{"formula": "Ti2O3 (298.15 K)", "source": "measured", "heat capacity [J/(mol K)]": 96}
{"formula": "Ti (298 K)", "source": "measured", "heat capacity [J/(mol K)]": 25}
{"formula": "Cr3C2 (297 K)", "source": "measured", "heat capacity [J/(mol K)]": 90}
{"formula": "GeO2 (273 to 373 K)", "source": "measured", "heat capacity [J/(mol K)]": 57}
{"formula": "Fe3C (273 K)", "source": "measured", "heat capacity [J/(mol K)]": 98}
{"formula": "Co (298 K)", "source": "measured", "heat capacity [J/(mol K)]": 26}
{"formula": "ZnGeP2", "source": "measured", "heat capacity [J/(mol K)]": 93}
{"formula": "As (amorphous, β (vitreous))", "source": "measured", "heat capacity [J/(mol K)]": 26}